By experiment, one obtains for Na2NiCrF7 (powder, orthorhombic weberite type, 298 K) a unit cell of a = 7.18 Å, b = 10.22 Å, c = 7.41 Å.

By experiment, one obtains for CaFe2As2 (orthorhombic) a unit cell of b = 5.46 Å.

Measurements on C84 (film, fcc fullerite) yield a unit cell of a = 15.8 Å.

Measurements on Hg0.2Pb0.8Se0.2I1.6 (μ, metastable, quenched from melt; hexagonal axes) yield a unit cell of a = 4.56 Å.

Measurements on Ba5(MnO4)3Cl (P63/m, apatite) yield a unit cell of a = 10.47 Å, c = 7.76 Å.

Measurements on BeO (tetragonal, rutile-like, high-temperature phase, above 2050-2150 C) yield a unit cell of c = 2.74 Å.

Measurements on TaH0.205 (H in solid solution, approximate composition 17 at.% H, 293 K) yield a unit cell of a = 3.34 Å.

By experiment, one obtains for B (tetragonal, 298 K) a unit cell of a = 8.75 Å, c = 5.06 Å.

Measurements on ZnFe2O4 (Fd-3m, spinel) yield a unit cell of a = 8.42 Å.

By experiment, one obtains for HoCo6Ge6 (P6/mmm, YCo6Ge6 type) a unit cell of a = 5.07 Å, c = 3.91 Å.

By experiment, one obtains for Zr0.92Y0.16O2.08 (ceramic, cubic, nominal composition) a unit cell of a = 5.14 Å.

By experiment, one obtains for RuNb (P4/mmm, β' martensite, tetragonal, intermediate-temperature phase) a unit cell of a = 3.11 Å.